Nb3Sn (Pm-3n, A15, T→0 limit) | experimental | Debye temperature 208 K
Mo2BC (complex orthorhombic, nominal composition, calorimetric) | experimental | Debye temperature 529 K
KBr (near 0 K, from T^3 law, calorimetric) | experimental | Debye temperature 174 K
BaPbO3 (oxygen-deficient, n-type) | experimental | Debye temperature 166 K
Ru (resistivity) | experimental | Debye temperature 500 K
Ca (from data near half the Debye temperature, calorimetric) | experimental | Debye temperature 230 K
Ni (fcc, at T near the Debye temperature, diffraction) | experimental | Debye temperature 418 K
Rb (low temperature, calorimetric) | experimental | Debye temperature 59 K
Cu (approximate value) | experimental | Debye temperature 340 K
Ge (at T about half the Debye temperature, calorimetric) | experimental | Debye temperature 370 K
Cr (from specific heat at very low temperatures, calorimetric) | experimental | Debye temperature 585 K
Ir (low-temperature value) | experimental | Debye temperature 420 K